Experiments find that Fe (Im-3m, α, δ, for S, 1023 to 1724 K) has a diffusion prefactor D0 of 1.35 cm²/s.
Experiment gives Au0.995Cu0.005 (interdiffusion, for Cu, 659 to 827 K) a diffusion prefactor D0 of 0.00899 cm²/s.
Experiments find that Ti (polycrystal, β, for Mo, 1173 to 1373 K) has a diffusion prefactor D0 of 0.000282 cm²/s.
Experiments find that GaAs (interstitial diffusion, low concentration limit, for Cu) has a diffusion prefactor D0 of 0.03 cm²/s.
Experiments find that Pb (2.0 at.% Sn, for Sn, 510 to 560 K) has a diffusion prefactor D0 of 4 cm²/s.
Experiment gives Na (Im-3m, bcc, for Na) a diffusion prefactor D0 of 0.24 cm²/s.
Experiments find that Zn (for Zn) has a diffusion prefactor D0 of 0.4 cm²/s.
Experiment gives Mg (for In, along c, 747 to 906 K) a diffusion prefactor D0 of 1.8 cm²/s.
Experiments find that In (face-centred tetragonal, for In, in the basal plane, 317 to 417 K) has a diffusion prefactor D0 of 3.7 cm²/s.
Experiments find that Ag2S (α, for Ag, 443 to 693 K) has a diffusion prefactor D0 of 0.00046 cm²/s.
Experiment gives Cu (self-diffusion, for Cu) a diffusion prefactor D0 of 0.3 cm²/s.
Experiment gives Zn (for Ag, 544 to 686 K) a diffusion prefactor D0 of 0.32 cm²/s.
Experiment gives Re (for N, 1573 to 2173 K) a diffusion prefactor D0 of 0.14 cm²/s.
Experiments find that GaAs (for S) has a diffusion prefactor D0 of 0.018 cm²/s.
Experiments find that Ti (polycrystal, β, first of two listed Arrhenius terms, for Co, 1173 to 1873 K) has a diffusion prefactor D0 of 0.012 cm²/s.
Experiments find that LiNbO3 (congruent composition, 48.6 mol% Li2O, for Ti) has a diffusion prefactor D0 of 0.00025 cm²/s.
Experiment gives KBr (Fm-3m, NaCl structure, for Br, 763 to 1003 K) a diffusion prefactor D0 of 0.02 cm²/s.
Experiments find that Si (for Sb, 1463 to 1678 K) has a diffusion prefactor D0 of 0.114 cm²/s.
Experiment gives Nb (up to 300 °C, for C) a diffusion prefactor D0 of 0.0046 cm²/s.
Experiment gives Cu (Fm-3m, fcc, for D) a diffusion prefactor D0 of 0.0073 cm²/s.
Experiments find that Nb (bcc, small D concentration, for D) has a diffusion prefactor D0 of 0.00052 cm²/s.
Experiment gives NaCl (for Mn, 673 to 973 K) a diffusion prefactor D0 of 0.000105 cm²/s.
Experiment gives NiO (bulk (lattice) diffusion, for Co) a diffusion prefactor D0 of 0.025 cm²/s.
Experiments find that Ni (for Cu, 1327 to 1632 K) has a diffusion prefactor D0 of 0.57 cm²/s.